Laboratory data

Ga3Ti5 (congruent, approximate) by measurement -> melting point 1425 °C
ReF7 (triple point) by measurement -> melting point 48.3 °C
Si4F10 by measurement -> melting point 68 °C
Ca2MgSi2O7 (akermanite, congruent) by measurement -> melting point 1454 °C
Cu2ZnSiTe4 (tetragonal) by measurement -> melting point 700 °C
Hg (rhombohedral) by measurement -> melting point -39 °C
Ca3Sb2 by measurement -> melting point 1350 °C
Al2O3 (ruby) by measurement -> melting point 2040 °C
SiF4 (at 1760 hPa) by measurement -> melting point -90.3 °C
Ca2P2O7 by measurement -> melting point 1353 °C
LuI3 by measurement -> melting point 1050 °C
Cu2Sn3S7 (monoclinic, congruent, approximate) by measurement -> melting point 803 °C
ZrF4 (sublimes at 903 C) by measurement -> melting point 932 °C
Be2B (Fm-3m, CaF2 type) by measurement -> melting point 1520 °C
La2O3 by measurement -> melting point 2256 °C
Si (crystalline) by measurement -> melting point 1412 °C
Hg2Ge3S5 (congruent) by measurement -> melting point 592 °C
K2WO4 by measurement -> melting point 929 °C
SnS (orthorhombic) by measurement -> melting point 880 °C
LiF (approximate value) by measurement -> melting point 850 °C
GeO2 by measurement -> melting point 1115 °C
CaAl4O7 (monoclinic, incongruent) by measurement -> melting point 1765 °C
Cu (coarsely rounded value) by measurement -> melting point 1100 °C
Nb2Be19 (approximate) by measurement -> melting point 1705 °C
Se by measurement -> melting point 217.8 °C
Na2MnO4(H2O)10 by measurement -> melting point 17 °C
LiNO3 (trigonal) by measurement -> melting point 252 °C
AuTi by measurement -> melting point 1488 °C
MgTi2O5 by measurement -> melting point 1690 °C
GdFe2 (incongruent) by measurement -> melting point 1080 °C
OsO4 by measurement -> melting point 41.8 °C
Al6Si2O13 (mullite) by measurement -> melting point 1840 °C